composition, source, Vickers hardness [kgf/mm²]
"NbC (fcc, microhardness, 50 g load)", experimental, 2055
"Pd5Sb2 (stibiopalladinite, 100 g load, natural mineral with minor Cu)", experimental, 610
"V (Im-3m, bcc, load 300 gf, 293 K)", experimental, 55
"FeAsS (P21/c, arsenopyrite, 100 g load)", experimental, 1081
Fe9S11 (smythite), experimental, 388
"Nb0.8Ta0.2 (polycrystal, HV 10, as sintered from hydride powder 2000 °C 10 h, not worked)", experimental, 72.5
"C (Fd-3m, (001) face, diamond, natural type Ia, 1 kg load, along <100>, 293 K)", experimental, 10000
Fe73.7Si16.6Al9.7, experimental, 450
"Ti0.7Nb0.3 (annealed and quenched, read from smoothed curve)", experimental, 155
"SiC (ceramic, pressureless sintered, 3.00-3.12 g/cm3)", experimental, 2500
"FeS2 (Pa-3, pyrite, natural, pyrite III, higher Co and Ni)", experimental, 1400
Bi, experimental, 18
"Al2O3 (ceramic, typical sintered body)", experimental, 1900
WSi2 (100 g load), experimental, 1090
"Al2O3 (sapphire, 1573 K)", experimental, 250
SiO2 (amorphous), experimental, 900
Mo0.618Ta0.382 (411 K), experimental, 389
"ZrC (Fm-3m, B1)", experimental, 2600
TiC (microhardness), experimental, 3200
"CrN (film, hard coating, load 0.05 kgf, mean of reported values)", experimental, 1900
FeAl2 (microhardness), experimental, 1030
TaN (hexagonal), experimental, 1300
CdTe, experimental, 43.4
"Au (gold, approximate, natural mineral)", experimental, 50